Measured properties

compound, source, density [g/cm³]
Pd (given as relative density), measured, 12.02
Pb2(CO3)Cl2, measured, 6.1